Measured properties

Measurements on CrCl3 (298 K) yield a formation enthalpy of -552.3 kJ/mol.
By experiment, one obtains for Sr2SiO4 (298 K) a formation enthalpy of -2302.9 kJ/mol.